Laboratory data

composition, source, melting point [°C]
ThO2 (fcc), experimental, 3250
Cs2O (hexagonal), experimental, 490
Ni3Si (high-temperature phase), experimental, 1170
FXeOSeF5, experimental, -13
Ga2Se3 (β), experimental, 1020
Al (rounded to nearest 10 C), experimental, 660
Cs3UF7 (congruent), experimental, 970
K2S3 (melts with decomposition), experimental, 292
S3N2O2, experimental, 100.7
"MgO (Fm-3m, rocksalt)", experimental, 2825
MoC, experimental, 2486
Na5Y9F32, experimental, 980